Experimental results

B10H14 was studied experimentally, and its monoclinic angle β equals 90 °.

As measured, Zn0.73Mg0.16Mn0.08Fe0.99(SO4)2.04(OH)0.82(H2O)7 (zincobotryogen, natural crystal, microprobe composition) is found to have a monoclinic angle β of 100.08 °.

As measured, Ca2SiO4 (α'm, 1173 K) is found to have a monoclinic angle β of 91.3 °.

CaSO4(H2O)0.5 (α-hemihydrate) was studied experimentally, and its monoclinic angle β equals 90.18 °.

Mn3(PO4)2(H2O)7 (switzerite, P21/a setting) was studied experimentally, and its monoclinic angle β equals 110.05 °.

KIn2F7 was studied experimentally, and its monoclinic angle β equals 90.71 °.

As measured, Li2FeSiO4 (P2_1/n) is found to have a monoclinic angle β of 99.23 °.

As measured, Cu2S (low chalcocite (γ), 298 K) is found to have a monoclinic angle β of 115.6 °.

As measured, SrU4O13 (monoclinic, subcell related to U3O8) is found to have a monoclinic angle β of 90.16 °.

As measured, ZrO2 (monoclinic) is found to have a monoclinic angle β of 99.31 °.

As measured, RbTb(SO4)2(H2O)4 (powder) is found to have a monoclinic angle β of 95.97 °.

As measured, ZrS3 is found to have a monoclinic angle β of 97.3 °.